Measured properties

GaN (film, 1.3 um epitaxial layer on sapphire, Hall, 300 K) by measurement -> electron mobility 435 cm²/(V s)
Ba7.96Ga15.9Sn30.05 (I-43m, 4.1e+19 carriers per cm³, type-VIII clathrate, n-type, Hall, 300 K) by measurement -> electron mobility 27.4 cm²/(V s)
CdO (film, undoped, sputtered in argon/oxygen 98:2, 2430 A thick, Hall, 298 K) by measurement -> electron mobility 7.9 cm²/(V s)
InAs (F-43m, zinc blende, 77 K) by measurement -> electron mobility 100000 cm²/(V s)
Ga2O3 (7.8e+17 carriers per cm³, β, optical mobility from plasma broadening, taking m*=0.28; n-type, Sn-doped, along b) by measurement -> electron mobility 51 cm²/(V s)
HgS (cinnabar, natural crystal, maximum value, along c, 77 K) by measurement -> electron mobility 157 cm²/(V s)
SiC (P63mc, 4H, 298 K) by measurement -> electron mobility 980 cm²/(V s)
Hg0.925Mg0.075Te (7e+16 carriers per cm³, n-type, as grown, highly compensated, nominal composition, Hall, 77 K) by measurement -> electron mobility 4300 cm²/(V s)
Cd2SnO4 (amorphous, film, 5e+18 carriers per cm³, n-type, r.f. sputtered, highest reported) by measurement -> electron mobility 100 cm²/(V s)
PbTe (300 K) by measurement -> electron mobility 2100 cm²/(V s)
Cd2SnO4 (film, 5e+20 carriers per cm³, plasmatron sputtered, n-type) by measurement -> electron mobility 40 cm²/(V s)
GaP by measurement -> electron mobility 130 cm²/(V s)
Ne (solid, solid, at the freezing point, 25.5 K) by measurement -> electron mobility 600 cm²/(V s)
C (Fd-3m, film, diamond, lightly P-doped, order 1e16 cm-3 phosphorus, 298 K) by measurement -> electron mobility 660 cm²/(V s)
Cd3As2 (amorphous, film, 1.4e+17 carriers per cm³, Hall, 300 K) by measurement -> electron mobility 290 cm²/(V s)
AlSb (purest available material, drift, 300 K) by measurement -> electron mobility 200 cm²/(V s)
ZnO (melt-grown, peak value, Hall, 80 K) by measurement -> electron mobility 480 cm²/(V s)
CdS (film, 6.1e+15 carriers per cm³, n-type, co-sputtered film, Hall) by measurement -> electron mobility 2.17 cm²/(V s)
SiC (P63mc, 1e+16 carriers per cm³, 6H, 300 K) by measurement -> electron mobility 260 cm²/(V s)
GaSe by measurement -> electron mobility 60 cm²/(V s)
Ge0.07GaN (P63mc, film, 5e+17 carriers per cm³, wurtzite, n-type, polycrystalline, sputtered at 300 C, 120 W, Hall) by measurement -> electron mobility 11 cm²/(V s)
Ga2O3 (C2/m, 7.8e+17 carriers per cm³, β, optical mobility from plasma broadening, taking m*=0.28; n-type, Sn-doped, along c*) by measurement -> electron mobility 37 cm²/(V s)
ZnO (film, 4.7e+20 carriers per cm³, Al-doped, sputtered, Hall) by measurement -> electron mobility 1.47 cm²/(V s)
ZnSe (F-43m, zincblende, 300 K) by measurement -> electron mobility 500 cm²/(V s)